composition, source, unit cell
"W2B5 (ceramic, 298 K)", measured, "a = 2.99 Å, c = 13.89 Å"